As measured, TaNi3 (TiCu3 type, orthorhombic) is found to have a unit cell of a = 5.114 Å, b = 4.25 Å, c = 4.542 Å.